By experiment, one obtains for Tb (at T about half the Debye temperature, calorimetric) a Debye temperature of 175 K.
By experiment, one obtains for C (Fd-3m, diamond) a Debye temperature of 2240 K.
Measurements on Pb0.71Sn0.29Te (Fm-3m, 5e+19 carriers per cm³, NaCl type, elastic) yield a Debye temperature of 164.7 K.
Measurements on Sm (approximate value) yield a Debye temperature of 150 K.